Experimental results

Cr (293 to 373 K) by measurement -> linear thermal expansion coefficient 6.8 10⁻⁶/K
Ca5(CrO4)3Cl (β, apatite, along a, 973 to 1073 K) by measurement -> linear thermal expansion coefficient -4.7 10⁻⁶/K
BeO (hexagonal, along a, 300 K) by measurement -> linear thermal expansion coefficient 7 10⁻⁶/K
Lu2O3 (Ia-3, C-type rare earth, approximate common value for several sesquioxides, 933 to 1803 K) by measurement -> linear thermal expansion coefficient 9.4 10⁻⁶/K
Mo0.99Ti0.01 (provisional values, well-annealed alloy, 0.5 wt% Ti, 1400 K) by measurement -> linear thermal expansion coefficient 7.2 10⁻⁶/K
Se (trigonal, along c, 300 K) by measurement -> linear thermal expansion coefficient -13.4 10⁻⁶/K
InAs (F-43m, zincblende, 300 K) by measurement -> linear thermal expansion coefficient 5.02 10⁻⁶/K
TiO2 (axis average (2a+c)/3, 299 to 728 K) by measurement -> linear thermal expansion coefficient 8.97 10⁻⁶/K
Fe (γ, 1200 K) by measurement -> linear thermal expansion coefficient 23.3 10⁻⁶/K
Sn (I41/amd, β, along c, 300 K) by measurement -> linear thermal expansion coefficient 32 10⁻⁶/K
Ir (at STP) by measurement -> linear thermal expansion coefficient 6 10⁻⁶/K
Cd (room temperature or 0-100 C mean) by measurement -> linear thermal expansion coefficient 28.8 10⁻⁶/K